Energy gap
- BeS: 5.5 eV
- ReBe₂₂: 0 eV
- Nb₃Be: 0 eV
- TaBe₁₂: 0 eV
- Nb₂Be₁₇: 0 eV
- PuBe₁₃: 0 eV